Experimental results

Zn (along c, 293 K) by measurement -> resistivity 6.23 μΩ cm
V (293 K) by measurement -> resistivity 19.7 μΩ cm
Mo (400 K) by measurement -> resistivity 8.02 μΩ cm
C (graphite, recrystallized pyrolytic graphite, type AB, along c, 298 K) by measurement -> resistivity 27000 μΩ cm
Bi (trigonal, in the basal plane, 273 K) by measurement -> resistivity 107 μΩ cm
Na (conductivity, 273 K) by measurement -> resistivity 4.29 μΩ cm
Fe (polycrystal, 500 K) by measurement -> resistivity 23.7 μΩ cm
Cd (electrical conductivity, 293 K) by measurement -> resistivity 7.3 μΩ cm